Laboratory data

## LaY2Ni10Mn0.5 (P63/mmc, Ce2Ni7 type)
Experimental results
unit cell: a = 5.01 Å, c = 24.31 Å

## Yb3Fe5O12 (Ia-3d, garnet, 298 K)
Experimental results
unit cell: a = 12.291 Å

## Fe3O4 (magnetite, natural mineral from schist)
Experimental results
unit cell: a = 8.394 Å

## SrNpF6 (P-3c1, LaF3 type)
Experimental results
unit cell: a = 7.109 Å, c = 7.26 Å

## XeF5RuF6 (Pnma setting)
Experimental results
unit cell: a = 16.771 Å, b = 8.206 Å, c = 5.617 Å

## SiO2 (coesite)
Experimental results
unit cell: a = 7.152 Å

## Ag42In45Ca13 (Pa-3, 2/1 approximant, Tsai-type)
Experimental results
unit cell: a = 24.96 Å

## EuSc2Se4 (CaFe2O4 type)
Experimental results
unit cell: a = 12.128 Å, b = 14.243 Å, c = 3.932 Å

## VBe2 (P63/mmc, MgZn2 type (C14))
Experimental results
unit cell: a = 4.39 Å, c = 7.13 Å

## (UO2)(HSeO3)2(H2O) (A2/a setting)
Experimental results
unit cell: a = 6.354 Å, b = 12.578 Å, c = 9.972 Å

## Mn0.25Pt0.75O2 (powder, orthorhombic CaCl2 type)
Experimental results
unit cell: a = 4.428 Å, b = 4.561 Å, c = 3.083 Å

## TiZn3
Experimental results
unit cell: a = 3.94 Å

## Pr(Pr0.03Fe0.87Mo0.10)12 (I4/mmm, ThMn12 type)
Experimental results
unit cell: a = 8.593 Å, c = 4.777 Å

## U (β, tetragonal, high-temperature phase)
Experimental results
unit cell: a = 10.76 Å, c = 5.66 Å

## Rb4Pb(PSe4)2 (orthorhombic)
Experimental results
unit cell: a = 19.134 Å, b = 9.369 Å, c = 10.488 Å

## NaCaB5O9(H2O)5 (probertite)
Experimental results
unit cell: a = 13.43 Å, b = 12.57 Å, c = 6.589 Å

## Mg3La (probably Fe3Al type (D0_3), originally reported as B32 structure)
Experimental results
unit cell: a = 7.509 Å

## Mo2BC (Mo2BC type, orthorhombic)
Experimental results
unit cell: a = 3.086 Å, b = 17.35 Å, c = 3.047 Å

## UCu3.1Ga1.9 (P6/mmm, CaCu5 type)
Experimental results
unit cell: a = 5.144 Å, c = 4.131 Å

## CoSeO3(H2O)2 (cobaltomenite)
Experimental results
unit cell: a = 6.496 Å, b = 8.809 Å, c = 7.619 Å

## Rb (Im-3m, bcc)
Experimental results
unit cell: a = 5.631 Å

## Bi2Pb0.3Sr2Ca2Cu2.6Co0.4O10.2863 (ceramic, Bi-2223, nominal composition, sample also contains Bi-2212)
Experimental results
unit cell: a = 5.454 Å, b = 5.465 Å, c = 37.267 Å

## NpNi2 (polycrystal, Laves phase)
Experimental results
unit cell: a = 7.098 Å

## YbNiAl2 (MgCuAl2 type)
Experimental results
unit cell: a = 4.065 Å, b = 10.03 Å, c = 6.97 Å

## Cu2(OH)3I (botallackite type)
Experimental results
unit cell: a = 5.653 Å, b = 6.157 Å, c = 6.56 Å

## GaN (P63mc, film, wurtzite, anisotropically strained a-plane film, out-of-plane a, grown at 1105 C)
Experimental results
unit cell: a = 3.193 Å

## C (Fd-3m, diamond, boron-doped, about 1-1.5% B, with vacancies, approximate, 293 K)
Experimental results
unit cell: a = 3.57 Å

## Co2SiO4 (β, 300 K)
Experimental results
unit cell: a = 8.337 Å, b = 11.522 Å, c = 5.753 Å

## Ti2AlN (H phase, 1373 K)
Experimental results
unit cell: a = 3.021 Å, c = 13.741 Å

## NpAl3 (Pm-3m, AuCu3 type)
Experimental results
unit cell: a = 4.26 Å

## NiFe2O4 (annealed)
Experimental results
unit cell: a = 8.337 Å

## Bi2(Sr1.6La0.4)CuO6 (oxygen content 6+δ)
Experimental results
unit cell: a = 5.37 Å, b = 5.4 Å, c = 24.5 Å